Experimental results

Q: What thermal conductivity has been measured for Lu (in the basal plane, 300 K)?
A: 14 W/(m K).

Task: give the experimental result for Bi (291 K).
Answer: thermal conductivity 8.03 W/(m K)

Q: What thermal conductivity has been measured for Au (773 K)?
A: 275 W/(m K).

Task: give the experimental result for NbC (Fm-3m, NaCl type).
Answer: thermal conductivity 16.9 W/(m K)

Q: What thermal conductivity has been measured for Ti (293 to 373 K)?
A: 18 W/(m K).

Q: What thermal conductivity has been measured for Cu (99.9% pure, 173 K)?
A: 406 W/(m K).

Q: What thermal conductivity has been measured for Sn24P19.3Br8 (polycrystal, 1.6e+22 carriers per cm³, hot-pressed pellet, total, 298 K)?
A: 1.6 W/(m K).

Task: give the experimental result for BiCuSeO (ceramic, lattice part, undoped, 823 K).
Answer: thermal conductivity 0.36 W/(m K)

Q: What thermal conductivity has been measured for SiC (ceramic, 1273 K)?
A: 40 W/(m K).

Q: What thermal conductivity has been measured for Al2O3 (ceramic, representative value for sintered bodies)?
A: 23 W/(m K).

Task: give the experimental result for Al2O3 (ceramic, 99.9% Al2O3, 373 K).
Answer: thermal conductivity 27.6 W/(m K)

Q: What thermal conductivity has been measured for Ni0.78Cr0.22 (composition read as wt%, 673 K)?
A: 19 W/(m K).

Task: give the experimental result for CaCO3 (R-3c, calcite, in the basal plane, 323 K).
Answer: thermal conductivity 3 W/(m K)

Task: give the experimental result for Ni (99.9% pure, 173 K).
Answer: thermal conductivity 103.9 W/(m K)

Q: What thermal conductivity has been measured for Lu (300 K)?
A: 16.2 W/(m K).

Q: What thermal conductivity has been measured for MgO (ceramic, 366 K)?
A: 31.2 W/(m K).